Laboratory data

formula & method & unit cell \\
\hline
Cs2LiTmBr6 (P63/mmc, 6L) & experiment & a = 7.774 Å, c = 19.252 Å \\